Experimental results

In the laboratory, AgI (F-43m, sphalerite, 293 to 333 K) shows a linear thermal expansion coefficient of -1.6 10⁻⁶/K.

In the laboratory, TiN (cubic (fcc), 298 to 1273 K) shows a linear thermal expansion coefficient of 9.4 10⁻⁶/K.

In the laboratory, Al2O3 (R-3c, α, in the basal plane, 301 to 1079 K) shows a linear thermal expansion coefficient of 8.17 10⁻⁶/K.

In the laboratory, Mn3.3Ga0.49Cu0.21N (Pm-3m, cubic antiperovskite, negative expansion region, below 120 K) shows a linear thermal expansion coefficient of -22.8 10⁻⁶/K.

In the laboratory, SrTiO3 (Pm-3m, cubic perovskite) shows a linear thermal expansion coefficient of 9 10⁻⁶/K.

According to lab measurements, NiAl (1173 K) has a linear thermal expansion coefficient of 14.9 10⁻⁶/K.

According to lab measurements, GaPO4 (powder, low-cristobalite, along c) has a linear thermal expansion coefficient of 23.2 10⁻⁶/K.

According to lab measurements, Ir has a linear thermal expansion coefficient of 6.85 10⁻⁶/K.

According to lab measurements, SiC (ceramic, hot-pressed, under 1% porosity) has a linear thermal expansion coefficient of 4.8 10⁻⁶/K.

According to lab measurements, SiC (ceramic, hot-pressed, density 3.19-3.20 g/cm3, 293 to 1273 K) has a linear thermal expansion coefficient of 4.8 10⁻⁶/K.

According to lab measurements, PbS (Fm-3m, galena, 273 to 373 K) has a linear thermal expansion coefficient of 18.594 10⁻⁶/K.

According to lab measurements, Mg1.40Fe0.60SiO4 (olivine, natural sample, along b, 293 to 973 K) has a linear thermal expansion coefficient of 12.8 10⁻⁶/K.